Measured properties

According to lab measurements, Fe0.9127Cr0.0873 (polycrystal, α, paramagnetic, for Fe) has a diffusion prefactor D0 of 3.3 cm²/s.

According to lab measurements, TaNi2 (chemical interdiffusion in the compound, for Ni, 1423 to 1573 K) has a diffusion prefactor D0 of 0.1 cm²/s.

According to lab measurements, Al (chemical diffusion, 0.03 at% Be, for Be, 773 to 908 K) has a diffusion prefactor D0 of 550 cm²/s.

According to lab measurements, W (β, chemical diffusion, 2 at% Pt, from higher temperatures, for Pt, 1573 to 2016 K) has a diffusion prefactor D0 of 310 cm²/s.

According to lab measurements, Fe0.992Al0.008 (for Fe, 1273 to 1523 K) has a diffusion prefactor D0 of 5.13 cm²/s.

According to lab measurements, InAs (for In) has a diffusion prefactor D0 of 600000 cm²/s.

In the laboratory, SiO2 (amorphous, film, for Pt) shows a diffusion prefactor D0 of 1.2e-13 cm²/s.

According to lab measurements, Li2SO4 (face-centred cubic, for Na, 863 to 1093 K) has a diffusion prefactor D0 of 0.001325 cm²/s.